## LiNbO3 (congruent, non-stoichiometric composition)
Lab-measured results
melting point: 1530 K